[experimental] In (bulk plasma resonance): bulk plasmon energy = 11.5 eV
[experimental] Mg (film): bulk plasmon energy = 9.7 eV
[experimental] TiH1.97 (powder, ε (tetragonal)): bulk plasmon energy = 20.8 eV
[experimental] NbS2 (all 17 valence electrons, q perpendicular to c, in the basal plane): bulk plasmon energy = 22.3 eV
[experimental] Mg (pure-metal intercept of linear composition fit): bulk plasmon energy = 10.61 eV
[experimental] KCl: bulk plasmon energy = 14.1 eV
[experimental] C60 (fullerite): bulk plasmon energy = 27 eV
[experimental] Mg: bulk plasmon energy = 10 eV
[experimental] Al2CuLi (T1, precipitate phase in Al alloy): bulk plasmon energy = 12.5 eV
[experimental] Si (Fd-3m, diamond): bulk plasmon energy = 17 eV
[experimental] Te (amorphous): bulk plasmon energy = 16.3 eV
[experimental] Yb: bulk plasmon energy = 9.5 eV